Gap
- CsHgYSe3: 2.54 eV
- Y3Ru4Ge13: 0 eV